[experimental] NH4HSO4 (maximum, above 154 K, along c): spontaneous polarisation = 0.87 μC/cm²
[experimental] BiSI (II): spontaneous polarisation = 7 μC/cm²
[experimental] Ba2Sr3Nb10O30 (tungsten bronze type): spontaneous polarisation = 34 μC/cm²
[experimental] SbSBr (ferroelectric phase II, approximate): spontaneous polarisation = 7.5 μC/cm²